Experimental results

Experiments find that CuInTe2 has a spin-orbit splitting of the valence band of 610 meV.

Experiment gives GaN (F-43m, zinc blende) a spin-orbit splitting of the valence band of 17 meV.

Experiment gives AgGaSe2 (77 K) a spin-orbit splitting of the valence band of 310 meV.

Experiments find that AlN (P63mc, film, wurtzite, c-plane films, interpolated to zero strain) has a spin-orbit splitting of the valence band of 16 meV.

Experiment gives AlSb (F-43m, zincblende, 295 K) a spin-orbit splitting of the valence band of 673 meV.

Experiments find that BaCuSeF (splitting of exciton absorption peaks) has a spin-orbit splitting of the valence band of 89 meV.

Experiments find that AlN (P63mc, wurtzite, m-plane crystal) has a spin-orbit splitting of the valence band of 14 meV.

Experiment gives CuInS2 a spin-orbit splitting of the valence band of -20 meV.